Reported measurements

- Mo (enthalpy of sublimation at 298.15 K, 298 K): cohesive energy (measured) 157 kcal/mol
- Fe (sublimation enthalpy to monatomic gas at 298 K, 298 K): cohesive energy (measured) 99.5 kcal/mol
- C (heat of atomization at 300 K or melting point, whichever lower): cohesive energy (measured) 171 kcal/mol
- Ho: cohesive energy (measured) 70.5 kcal/mol